{"formula": "SiO2 (quartz, constant stress, 300 K)", "source": "measured", "heat capacity [J/(mol K)]": 44.4}
{"formula": "CaCO3 (R-3c, calcite, 291 K)", "source": "measured", "heat capacity [J/(mol K)]": 88}